Experimental results

[lab-measured] Mn5(AsO4)2(OH)4 (arsenoclasite): unit cell = c = 5.8 Å
[lab-measured] NbC (precipitate in Fe-Ga-Al alloy): unit cell = a = 4.456 Å
[lab-measured] Ti9O17 (β, triclinic, nonconventional body-centred cell, 298 K): unit cell = a = 5.524 Å, b = 7.142 Å, c = 50.031 Å
[lab-measured] GdRh (Pm-3m, CsCl type, 298 K): unit cell = a = 3.435 Å
[lab-measured] Zn0.66Cd0.34Se0.93Te0.07 (film, epitaxial layer, 298 K): unit cell = a = 5.816 Å
[lab-measured] Al2LiMn3O9(H2O)3 (lithiophorite, monoclinic, natural crystal, subcell without superstructure): unit cell = a = 5.06 Å, b = 2.91 Å, c = 9.55 Å
[lab-measured] S (α, orthorhombic, 298 K): unit cell = a = 10.5 Å, c = 24.6 Å
[lab-measured] Cu2ZnGeS4 (orthorhombic): unit cell = a = 7.509 Å